Experimental results

PbBi2S4 (galenobismutite) | measured | unit cell a = 11.84 Å, b = 14.553 Å, c = 4.081 Å
ScS (Fm-3m, NaCl type) | measured | unit cell a = 5.165 Å
FeOOH (lepidocrocite (γ)) | measured | unit cell a = 3.06 Å, c = 3.87 Å
BeCo2Ge (Fm-3m, MnCu2Al type (L2_1)) | measured | unit cell a = 5.46 Å
MoS2 (hexagonal MoS2 type) | measured | unit cell a = 3.16 Å, c = 12.295 Å
(NH4)2Ce(NO3)6 | measured | unit cell a = 13.069 Å, b = 6.846 Å, c = 8.173 Å
TaN (P-6m2, WC type, formed under pressure) | measured | unit cell a = 2.933 Å, c = 2.864 Å
PrCrO3 (orthorhombic) | measured | unit cell a = 5.444 Å, b = 5.484 Å, c = 7.71 Å
Mg2Ni (P6222, hexagonal) | measured | unit cell a = 5.212 Å, c = 13.247 Å
Li3NiCoMnO5.88F0.12 (R-3m, powder, α-NaFeO2 type) | measured | unit cell a = 2.865 Å, c = 14.252 Å
NiSe1.10 (P63/mmc, powder, NiAs type, 293 K) | measured | unit cell a = 3.643 Å, c = 5.333 Å
Sr(Fe0.5Sb0.5)O3 (Fm-3m, (NH4)3FeF6 type) | measured | unit cell a = 7.916 Å